Laboratory data

composition & method & Knoop hardness [kgf/mm²] \\
\hline
B4C & experiment & 2500 \\
Si3N4 (ceramic) & experiment & 2090 \\
LiF & experiment & 115 \\
CaF2 (ceramic, hot pressed) & experiment & 200 \\
NbB2 & experiment & 2600 \\
Y2O3 (ceramic, cubic, doped with 0.5 m% ThO2, 25 g load, within grains, density 5.02 g/cm3) & experiment & 530 \\
BeO ((11-22) face) & experiment & 900 \\
Si3N4 & experiment & 3480 \\